Reported measurements

Experiment gives K2Co(SO4)2(H2O)6 (at 434 nm, monoclinic, least principal value) a refractive index of 1.4904.
Experiments find that SiO2 (amorphous, at 546.07 nm, fused silica, 744 K) has a refractive index of 1.4658.
Experiments find that Na0.48Ca0.52Al1.52Si2.48O8 (at 589 nm, plagioclase (labradorite), natural, An52, composition not determined on the same pieces, greatest principal value) has a refractive index of 1.5632.
Experiments find that Na3H(SO4)2 (at 589 nm, greatest principal value) has a refractive index of 1.479.